composition, source, density [g/cm³]
"Zn2Fe(PO4)2(H2O)4 (phosphophyllite, from specific gravity)", experimental, 3.1
Hg(NO3)2(H2O)0.5, experimental, 4.3
"K2FeCl5(H2O) (Pnma, erythrosiderite, calculated from X-ray cell)", experimental, 2.4
"PbCl(OH) (C2/m, paralaurionite)", experimental, 6.2
"SrZrO3 (Pm-3m, cubic perovskite, theoretical density, 1443 K)", experimental, 5.3
BaFe12O19, experimental, 5.3
"Ca3Fe2Si3O12 (Ia-3d, andradite (garnet), printed as specific gravity)", experimental, 3.9
"Al2O3 (ceramic, sintered, 99.9% pure)", experimental, 4